Values from experiment

Researchers measured Fe0.48Al0.52 (polycrystal, for Co) and found that its activation energy of diffusion is 67 kcal/mol.
Researchers measured Au0.65Ag0.13Cu0.221 (ternary partial chemical diffusion coefficient D_AuAu, Cu as dependent component, for Au, 773 to 1043 K) and found that its activation energy of diffusion is 43.2 kcal/mol.
When ZnS (high-temperature branch, listed at 1030 C, for Zn) is measured, the activation energy of diffusion is 150 kcal/mol.
When U (Im-3m, γ, for Mn, 1053 to 1353 K) is measured, the activation energy of diffusion is 13.9 kcal/mol.
When RbAl11O17 (β-Al2O3, for Rb, in the basal plane, 473 to 673 K) is measured, the activation energy of diffusion is 7.18 kcal/mol.
When Mg (polycrystal, for Mg, 743 to 903 K) is measured, the activation energy of diffusion is 32 kcal/mol.
When Ag (for Fe, 1053 to 1213 K) is measured, the activation energy of diffusion is 49.36 kcal/mol.
Researchers measured Ti (polycrystal, β, for U) and found that its activation energy of diffusion is 29.3 kcal/mol.
When Cd (for Ag, 453 to 573 K) is measured, the activation energy of diffusion is 25.4 kcal/mol.
Researchers measured Al (interdiffusion, 0 to about 2 at.% Cu, for Cu, 775 to 811 K) and found that its activation energy of diffusion is 30.1 kcal/mol.
When Au0.495Cd0.505 (for Au, 713 to 823 K) is measured, the activation energy of diffusion is 27 kcal/mol.
When Zr0.9834Nb0.0131Ta0.0035 (for Zr, 1173 to 1473 K) is measured, the activation energy of diffusion is 33 kcal/mol.
When Pb (for Sn) is measured, the activation energy of diffusion is 26.2 kcal/mol.
When WC (for W, 2403 to 2573 K) is measured, the activation energy of diffusion is 138 kcal/mol.
Researchers measured Pr (Im-3m, polycrystal, bcc, for Ag, 1073 to 1193 K) and found that its activation energy of diffusion is 21.5 kcal/mol.
When Pd (infinite H dilution, for H, 233 to 473 K) is measured, the activation energy of diffusion is 5.21 kcal/mol.
When Ni0.947W0.053 (for W, 1373 to 1568 K) is measured, the activation energy of diffusion is 80.5 kcal/mol.
When NaAlSi3O8 (self-diffusion, for Na, 873 to 1213 K) is measured, the activation energy of diffusion is 35 kcal/mol.
When Al2O3 (for O, 1773 to 2053 K) is measured, the activation energy of diffusion is 152 kcal/mol.
Researchers measured Ag0.67Cd0.33 (polycrystal, for Ag, 803 to 1043 K) and found that its activation energy of diffusion is 36.19 kcal/mol.
When Al (for Ce) is measured, the activation energy of diffusion is 26.6 kcal/mol.
When Sn (for Sn, in the basal plane, 451 to 495 K) is measured, the activation energy of diffusion is 23.3 kcal/mol.
When Au (bulk self-diffusion, for Au) is measured, the activation energy of diffusion is 41.7 kcal/mol.
Researchers measured Se (polycrystal, for Zr, 313 to 373 K) and found that its activation energy of diffusion is 6.3 kcal/mol.